Values from experiment

Pd (Fm-3m, fcc, self-diffusion, for Pd) by measurement -> activation energy of diffusion 266 kJ/mol
Fe (bcc, self-diffusion, for Fe) by measurement -> activation energy of diffusion 247 kJ/mol
Ge (for H, 1073 to 1183 K) by measurement -> activation energy of diffusion 36.5 kJ/mol
Fe (Fm-3m, γ (fcc), for C) by measurement -> activation energy of diffusion 159 kJ/mol
KAlSi3O8 (K-feldspar, diffusion of water, for H2O) by measurement -> activation energy of diffusion 107 kJ/mol
Ti0.6V0.4 (polycrystal, for U, 1173 to 1673 K) by measurement -> activation energy of diffusion 206.8 kJ/mol
Mo0.1Pd0.9 (chemical interdiffusion, for Mo, 1273 to 1873 K) by measurement -> activation energy of diffusion 293.1 kJ/mol
Ni (polycrystal, for V, 1073 to 1573 K) by measurement -> activation energy of diffusion 278.4 kJ/mol
Cu0.995Sb0.005 (polycrystal, for Cu, 1005 to 1145 K) by measurement -> activation energy of diffusion 200 kJ/mol
Co (for Zn, 1081 to 1396 K) by measurement -> activation energy of diffusion 267 kJ/mol
Fe0.9813Si0.0187 (polycrystal, for Fe, 1073 to 1373 K) by measurement -> activation energy of diffusion 276 kJ/mol
Al (for Fe, 823 to 913 K) by measurement -> activation energy of diffusion 192.6 kJ/mol
Pr (for Au, 880 to 1020 K) by measurement -> activation energy of diffusion 82.5 kJ/mol
Ti (β, low-temperature term of two-exponential fit, for Sn, 1230 to 1870 K) by measurement -> activation energy of diffusion 132 kJ/mol
Ta (Im-3m, bcc, for Ta) by measurement -> activation energy of diffusion 425 kJ/mol
Pd (Einstein coefficient in beta hydride phase, extrapolated to zero hydrogen content and pressure, for D, 208 to 338 K) by measurement -> activation energy of diffusion 25.9 kJ/mol
Fe (Fm-3m, γ, fcc, for Pt) by measurement -> activation energy of diffusion 296 kJ/mol
W (bcc, first term of two-exponential fit, for W, 1705 to 3409 K) by measurement -> activation energy of diffusion 525.8 kJ/mol
Co93Cr7 (polycrystal, for Co, 1373 to 1623 K) by measurement -> activation energy of diffusion 332 kJ/mol
Pu0.5Zr0.5 (εβ, intrinsic diffusion in concentration gradient, for Zr, 973 to 1143 K) by measurement -> activation energy of diffusion 121.4 kJ/mol
Sb (rhombohedral, for Sb, in the basal plane) by measurement -> activation energy of diffusion 149 kJ/mol
Sn (body-centred tetragonal, for Ag, along c, 403 to 503 K) by measurement -> activation energy of diffusion 51.5 kJ/mol
Al0.9594Mg0.0406 (interdiffusion, for Mg, 690 to 818 K) by measurement -> activation energy of diffusion 122 kJ/mol
Hf (polycrystal, β, host contains 3 wt% Zr, for C, 2073 to 2373 K) by measurement -> activation energy of diffusion 211.4 kJ/mol